Reported measurements

Task: give the experimental result for GeO2 (P42/mnm, rutile).
Answer: unit cell a = 4.403 Å, c = 2.865 Å

Task: give the experimental result for LiMg0.5Ti1.5O4 (spinel, superstructure).
Answer: unit cell a = 8.37 Å

Q: What unit cell has been measured for YRu2 (P63/mmc, MgZn2 type (C14))?
A: a = 5.257 Å, c = 8.853 Å.

Q: What unit cell has been measured for BaHCl (P4/nmm, PbFCl type)?
A: a = 4.399 Å, c = 7.188 Å.

Task: give the experimental result for Co0.476Pt0.524 (P4/mmm, CuAu (L1_0) type, ordered, face-centred tetragonal cell).
Answer: unit cell a = 3.812 Å, c = 3.708 Å

Q: What unit cell has been measured for Ar (Fm-3m, fcc, 4.2 K)?
A: a = 5.311 Å.

Task: give the experimental result for TiO2 (P42/mnm, rutile, low temperature).
Answer: unit cell a = 4.587 Å, c = 2.954 Å

Q: What unit cell has been measured for Cr4B (D1f, orthorhombic)?
A: a = 4.262 Å, b = 7.382 Å, c = 14.71 Å.

Task: give the experimental result for TmMnO3 (P63cm, hexagonal, LuMnO3 type, prepared at 1400 °C, air-quenched).
Answer: unit cell a = 6.081 Å, c = 11.38 Å

Q: What unit cell has been measured for Al2O3 (chi, hexagonal, hexagonal cell assignment, shorter c-axis cell)?
A: c = 8.64 Å.

Task: give the experimental result for MgGa2O4 (Fd-3m, spinel).
Answer: unit cell a = 8.282 Å

Task: give the experimental result for Ca3CrN3.
Answer: unit cell a = 8.503 Å, b = 10.284 Å, c = 5.032 Å

Task: give the experimental result for V5.12(PO4)4(OH)3.36(H2O)0.64(H2O)0.84 (I41/amd).
Answer: unit cell a = 5.165 Å, c = 12.922 Å

Q: What unit cell has been measured for Yb3O4Br (orthorhombic)?
A: a = 11.507 Å, b = 11.406 Å, c = 4.01 Å.

Task: give the experimental result for Be3Al2Si6O18 (P6/mcc, beryl).
Answer: unit cell a = 9.212 Å, c = 9.236 Å

Task: give the experimental result for Ca0.25Sr0.2Ba0.55Fe11.8La0.2O19 (P63/mmc, ceramic, magnetoplumbite).
Answer: unit cell a = 5.828 Å, c = 22.744 Å

Task: give the experimental result for LiTaO3 (R-3c, paraelectric, 940 K).
Answer: unit cell a = 5.22 Å, c = 13.763 Å

Q: What unit cell has been measured for Y6FeSi2S14 (hexagonal)?
A: a = 9.8 Å, c = 5.65 Å.

Q: What unit cell has been measured for Pr117Co52Ge112 (Fm-3m, Tb117Fe52Ge112 type)?
A: a = 29.318 Å.

Q: What unit cell has been measured for KFe(SO4)2 (yavapaiite)?
A: a = 8.15 Å, b = 5.162 Å, c = 7.855 Å.

Task: give the experimental result for NaNbO3 (orthorhombic δ, 298 K).
Answer: unit cell a = 5.568 Å, b = 15.518 Å, c = 5.505 Å

Q: What unit cell has been measured for LuH3 (hexagonal, H/M 2.9-3.0)?
A: c = 6.443 Å.

Q: What unit cell has been measured for ErB66 (Fm-3c, YB66 type, metal-rich sample)?
A: a = 23.428 Å.

Task: give the experimental result for ErRh1.1Sn3.6 (tetragonal, approximate composition).
Answer: unit cell a = 13.725 Å, c = 9.675 Å

Q: What unit cell has been measured for KH2PO4 (tetragonal)?
A: a = 7.45 Å, c = 6.97 Å.

Q: What unit cell has been measured for Ca2Al2O5(H2O)7.5 (AFm, monoclinic)?
A: a = 9.93 Å, b = 5.74 Å, c = 42.2 Å.

Task: give the experimental result for Fe (Im-3m, α, 724 K).
Answer: unit cell a = 2.884 Å

Q: What unit cell has been measured for Sr4Ce6Si6O24(OH)2 (apatite, hydrothermally synthesized)?
A: a = 9.67 Å, c = 7.14 Å.

Q: What unit cell has been measured for Y6Si2.5S14 (hexagonal)?
A: a = 9.693 Å, c = 5.729 Å.

Q: What unit cell has been measured for Nd2Ba4Cu7O15 (247, O15-delta)?
A: a = 3.894 Å, b = 3.901 Å, c = 50.79 Å.

Q: What unit cell has been measured for Sr2NiTeO6 (powder, monoclinic double perovskite, nanocrystalline, 77 nm crystallites, 292 K)?
A: a = 9.663 Å, b = 5.613 Å, c = 5.583 Å.

Task: give the experimental result for LuFe10Si2 (I4/mmm, ThMn12 type).
Answer: unit cell a = 8.37 Å, c = 4.74 Å